{"formula": "Gd2Fe14B (P42/mnm)", "source": "experimental", "Curie temperature [K]": 664}
{"formula": "Sm2Fe17N3", "source": "experimental", "Curie temperature [K]": 740}
{"formula": "NdFe10V2", "source": "experimental", "Curie temperature [K]": 570}
{"formula": "Fe2F5(H2O)2 (ferrimagnetic ordering temperature)", "source": "experimental", "Curie temperature [K]": 48}
{"formula": "Ni43Mn44Fe2Sn11 (polycrystal, austenite, Heusler, austenitic phase, arc-melted)", "source": "experimental", "Curie temperature [K]": 298}
{"formula": "Cr2Te3 (film, 40.3 nm thick, bulk-like, CVD on mica)", "source": "experimental", "Curie temperature [K]": 160}
{"formula": "Mn45Ti3Ni42Sn10 (Fm-3m, polycrystal, L2_1 austenite, austenitic phase, in 1 kOe field)", "source": "experimental", "Curie temperature [K]": 240}
{"formula": "YBaMn2O5", "source": "experimental", "Curie temperature [K]": 167}